Task: give the experimental result for GaAs (F-43m, zincblende, density-of-states, below 100 K, recommended value, heavy holes).
Answer: hole mass 0.51 m_e

Q: What hole mass has been measured for GaAs (average weighted mass)?
A: 0.45 m_e.

Q: What hole mass has been measured for ZnSe (F-43m, zincblende, light holes)?
A: 0.14 m_e.

Task: give the experimental result for GaSb (along [100], heavy holes).
Answer: hole mass 0.26 m_e

Q: What hole mass has been measured for PbSe (Fm-3m, rock-salt, band edge, L point, transverse)?
A: 0.034 m_e.

Q: What hole mass has been measured for GaAs (heavy holes, 2 to 77 K)?
A: 0.45 m_e.

Task: give the experimental result for CdSe (B valence band, in the basal plane).
Answer: hole mass 0.9 m_e